Measured properties

- BeI2 (298 K): formation enthalpy (experimental) -189 kJ/mol
- BaS (298.15 K): formation enthalpy (experimental) -464 kJ/mol
- BN (hexagonal, 298 K): formation enthalpy (experimental) -252 kJ/mol
- Fe2O3 (α, 298 K): formation enthalpy (experimental) -824 kJ/mol
- CaBr2: formation enthalpy (experimental) -677 kJ/mol
- HfH2: formation enthalpy (experimental) -132 kJ/mol
- SrI2 (298 K): formation enthalpy (experimental) -567 kJ/mol
- Co3As2 (298.15 K): formation enthalpy (experimental) -81 kJ/mol
- CoS2 (cattierite, 298 K): formation enthalpy (experimental) -151 kJ/mol
- CuI (ZnS type, 298 K): formation enthalpy (experimental) -68 kJ/mol
- VB (298 K): formation enthalpy (experimental) -138 kJ/mol
- WCl4O: formation enthalpy (experimental) -721 kJ/mol
- SiC (P63mc, alpha (6H), 298.15 K): formation enthalpy (experimental) -72 kJ/mol
- CuO: formation enthalpy (experimental) -156 kJ/mol
- KAlSi3O8 (adularia, 298 K): formation enthalpy (experimental) -3800 kJ/mol
- As4O6 (octahedral, 298 K): formation enthalpy (experimental) -1310 kJ/mol
- CaC2: formation enthalpy (experimental) -60 kJ/mol
- NaN3 (298 K): formation enthalpy (experimental) 22 kJ/mol
- CaC2 (α, 298 K): formation enthalpy (experimental) -59 kJ/mol
- UO2 (298.15 K): formation enthalpy (experimental) -1080 kJ/mol
- Y2(SO4)3 (298 K): formation enthalpy (experimental) -3950 kJ/mol
- Pd(OH)2 (298 K): formation enthalpy (experimental) -368 kJ/mol
- UOBr3 (298 K): formation enthalpy (experimental) -948 kJ/mol
- CuP2 (298 K): formation enthalpy (experimental) -121 kJ/mol
- ZnO (P63mc, wurtzite, 298 K): formation enthalpy (experimental) -348 kJ/mol
- Ni3Sn (298 K): formation enthalpy (experimental) -97 kJ/mol
- CuTlS2 (298 K): formation enthalpy (experimental) -99 kJ/mol
- Pt3O4: formation enthalpy (experimental) -171 kJ/mol
- MgCO3 (R-3c, magnesite, 298 K): formation enthalpy (experimental) -1110 kJ/mol
- K2PtBr4 (298 K): formation enthalpy (experimental) -920 kJ/mol
- RbO2 (298 K): formation enthalpy (experimental) -285 kJ/mol
- AuCl3 (monoclinic, 298 K): formation enthalpy (experimental) -118 kJ/mol